{"formula": "Pd2Si (at 12398 nm, hexagonal, in the basal plane)", "source": "experimental", "refractive index": 8.954}
{"formula": "ZnCl2 (at 589.3 nm, birefringent uniaxial form, in the basal plane)", "source": "experimental", "refractive index": 1.687}
{"formula": "CaF2 (Fm-3m, at 193 nm, fluorite, relative to air, 291 K)", "source": "experimental", "refractive index": 1.5012}
{"formula": "SrTiO3 (at 632.8 nm)", "source": "experimental", "refractive index": 2.389}
{"formula": "GaP (at 545 nm, 300 K)", "source": "experimental", "refractive index": 3.4522}
{"formula": "AlP", "source": "experimental", "refractive index": 3.027}
{"formula": "Si (at 190.7 nm)", "source": "experimental", "refractive index": 0.847}
{"formula": "Li(N2H5)BeF4 (at 1064 nm, middle principal value)", "source": "experimental", "refractive index": 1.3983}
{"formula": "NH4H2PO4 (at 400 nm, in air, along c)", "source": "experimental", "refractive index": 1.492}
{"formula": "MgCO3 (R-3c, at 589 nm, magnesite, greatest principal value)", "source": "experimental", "refractive index": 1.7}
{"formula": "CsI (at 565 nm, Tl-doped)", "source": "experimental", "refractive index": 1.8}
{"formula": "MgSO4(H2O)4 (P21/c, at 589 nm, starkeyite, least principal value)", "source": "experimental", "refractive index": 1.49}
{"formula": "Na2Mg(SO4)2(H2O)4 (at 589 nm, astrakhanite, least principal value)", "source": "experimental", "refractive index": 1.483}
{"formula": "InAs (F-43m, at 3740 nm, zinc-blende)", "source": "experimental", "refractive index": 3.52}
{"formula": "(NH4)2Cd(NH3)3(H2O)(SO4)2 (at 589 nm, greatest principal value)", "source": "experimental", "refractive index": 1.499}
{"formula": "CaWO4 (at 589 nm, tetragonal, 302 K)", "source": "experimental", "refractive index": 1.9263}